Li2B4O7 | experimental | piezoelectric coefficient e31 0.19 C/m²
BaTiO3 (ceramic, poled ceramic, not single crystal) | experimental | piezoelectric coefficient e31 -4.3 C/m²
PbYb0.25Nb0.25Ti0.5O3 (film, perovskite, effective thin-film e31,f, (111) epitaxial film) | experimental | piezoelectric coefficient e31 -3.3 C/m²
ZnO (P63mc, wurtzite) | experimental | piezoelectric coefficient e31 -0.61 C/m²